Sodium antimonate (NaSbO3) has a gap of approximately 3.6 eV.

The gap of Sb2Zr3 is 0 eV, as it is metallic.

The conduction band of trirubidium antimonide (Rb3Sb) lies about 1.0 eV above its valence band.

GaAs0.2Sb0.8 (E_g = 0.68 eV) is a semiconductor.